composition, source, core-level binding energy [eV]
"Pd (4s, for Pd)", measured, 87.1
"InBr3 (3d5/2, for In)", measured, 445.7